{"formula": "C60 (fcc fullerite, polymerized, quenched from 9.5 GPa, 620 K)", "source": "measured", "unit cell": "a = 13.3 Å"}
{"formula": "Ag4Hg2GeSe6 (γ, orthorhombic)", "source": "measured", "unit cell": "a = 7.643 Å, b = 7.641 Å, c = 10.806 Å"}
{"formula": "TlReO4 (I41/a, β, H0_4 type, 400 K)", "source": "measured", "unit cell": "a = 5.77 Å, c = 13.36 Å"}
{"formula": "CuSO4 (orthorhombic)", "source": "measured", "unit cell": "a = 4.83 Å, b = 6.69 Å, c = 8.39 Å"}